Experimental results

| formula | density [g/cm³], measured |
|---|---|
| Cs4Sn5S12 (orthorhombic) | 3.27 |
| GdF3 | 7.047 |
| UNi2 (P63/mmc, C14) | 13.46 |
| Al3(UO2)(PO4)3(OH)2(H2O)13 (moreauite, monoclinic, calculated from X-ray cell) | 2.61 |
| K3Na(UO2)(CO3)3(H2O) (P-62c, grimselite, synthetic) | 3.3 |
| YAlO3 (Pnma, orthorhombic, undoped) | 5.35 |
| HfS3 | 5.7 |
| TiB2 | 4.54 |